Measured properties

## Cd (polycrystal, random orientation)
Experimental results
resistivity: 7.4 μΩ cm

## ZrC (Fm-3m, B1)
Experimental results
resistivity: 42 μΩ cm

## Pb (298 K)
Experimental results
resistivity: 20.6 μΩ cm

## Ag0.949Pd0.051 (293 K)
Experimental results
resistivity: 3.8 μΩ cm

## Ag0.397Pd0.603 (Ag-60 wt% Pd)
Experimental results
resistivity: 42 μΩ cm

## PtSi (film, electron-beam reacted film on Si)
Experimental results
resistivity: 17.9 μΩ cm

## NbC (Fm-3m, NaCl type)
Experimental results
resistivity: 34 μΩ cm

## TiN (Fm-3m, rock salt)
Experimental results
resistivity: 21.7 μΩ cm